- C (Fd-3m, at 10000 nm, diamond, type IIa): refractive index (experimental) 2.3805